Laboratory data

## CaMgGe2O6 (diopside, approximate, disproportionation to CaGeO3 garnet + MgGeO3 ilmenite, 973 K)
Measured results
transition pressure: 70 kbar

## RbCl (Fm-3m, NaCl structure, to CsCl structure)
Measured results
transition pressure: 5.3 kbar